As measured, Si (p-type Si, with Cu3Si) is found to have a Schottky barrier for holes of 0.48 eV.